Values from experiment

Measurements on FeO (293 K) yield a density of 5900 kg/m³. Measurements on Sr (293 K) yield a density of 2600 kg/m³. By experiment, one obtains for Cu (average over 200-500 C, 473 to 773 K) a density of 8770 kg/m³. Measurements on Al2O3 (hexagonal) yield a density of 3980 kg/m³. Measurements on Ag (Fm-3m, fcc, copper type) yield a density of 10500 kg/m³. By experiment, one obtains for Sn (293 K) a density of 7300 kg/m³. Measurements on Co0.5228Al0.4750 (Pm-3m, polycrystal, B2) yield a density of 6130 kg/m³. Measurements on Pb3(OH)2(CO3)2 (hydrocerussite, rhombohedral) yield a density of 6820 kg/m³.